formula	cohesive energy (experimental) [eV per atom]
BaBr2	4
TiO (cubic, atomization enthalpy at 298 K, 298 K)	6.4
TiO	6.4
Cs (Im-3m, bcc)	0.8
Au (standard sublimation enthalpy)	3.9
Rb (sublimation enthalpy)	0.89
Ta2N (atomization enthalpy at 298 K, 298 K)	8
I (enthalpy of atomization)	1.1
Se	2.2
Po (heat of sublimation at 298 K, 298 K)	1.5
Mn (heat of sublimation at 298 K, 298 K)	2.9
FeS (P63/mmc, NiAs type)	4.1
Li2S	3.6